Values from experiment

Measurements on C (for U, in the basal plane) yield a diffusion prefactor D0 of 6760 cm²/s. Measurements on Ti (β, interdiffusion at 2.0 at.% V, for V, 1173 to 1523 K) yield a diffusion prefactor D0 of 0.006 cm²/s. Measurements on SiO2 (amorphous, film, for P) yield a diffusion prefactor D0 of 0.19 cm²/s. Measurements on Th (Fm-3m, fcc, for H) yield a diffusion prefactor D0 of 0.0029 cm²/s. Measurements on Ag (dilute impurity, for Sn) yield a diffusion prefactor D0 of 0.26 cm²/s. Measurements on Ta (bcc, for Ta, 1261 to 2993 K) yield a diffusion prefactor D0 of 0.21 cm²/s. By experiment, one obtains for Nb (above 273 K, H/Nb = 0.07, for H) a diffusion prefactor D0 of 0.0005 cm²/s. By experiment, one obtains for MgAl2O4 (spinel, intrinsic, for O) a diffusion prefactor D0 of 0.89 cm²/s. By experiment, one obtains for CdS (for Li, 883 to 1233 K) a diffusion prefactor D0 of 3e-06 cm²/s. Measurements on Sn (for Sn, along c) yield a diffusion prefactor D0 of 7.7 cm²/s. Measurements on Nb (bcc, for C) yield a diffusion prefactor D0 of 0.033 cm²/s. Measurements on SiO2 (amorphous, for He) yield a diffusion prefactor D0 of 0.00053 cm²/s. Measurements on Co (polycrystal, paramagnetic range, for Ni, 1409 to 1643 K) yield a diffusion prefactor D0 of 0.4 cm²/s. By experiment, one obtains for Li2SO4 (face-centred cubic, for Ag, 863 to 1093 K) a diffusion prefactor D0 of 0.00086 cm²/s. Measurements on Pt (polycrystal, for Co, 1173 to 1323 K) yield a diffusion prefactor D0 of 20 cm²/s. By experiment, one obtains for Cd (for Hg, along c, 423 to 573 K) a diffusion prefactor D0 of 0.21 cm²/s. By experiment, one obtains for Si (interstitial diffusion, for Au) a diffusion prefactor D0 of 0.00024 cm²/s. Measurements on Fe (α, for W) yield a diffusion prefactor D0 of 69 cm²/s. Measurements on GaAs (low concentration limit, for Mn) yield a diffusion prefactor D0 of 0.65 cm²/s. Measurements on Al2O3 (R-3c, α, for O, 1773 to 1973 K) yield a diffusion prefactor D0 of 562 cm²/s. Measurements on Nb0.46U0.54 (interdiffusion, for Nb-U, 1348 to 1573 K) yield a diffusion prefactor D0 of 0.45 cm²/s. Measurements on Bi2O3 (polycrystal, for Bi, 983 to 1053 K) yield a diffusion prefactor D0 of 0.45 cm²/s. Measurements on Al (chemical diffusion, 0-2 at.% Cu, for Cu, 775 to 811 K) yield a diffusion prefactor D0 of 0.18 cm²/s. By experiment, one obtains for Sb (for Sb, in the basal plane, 773 to 893 K) a diffusion prefactor D0 of 17 cm²/s.